The forbidden gap in CuAl0.5Ga0.5Se2 amounts to 2.21 eV.

ZrNi2Al is metallic, so its forbidden gap is 0 eV.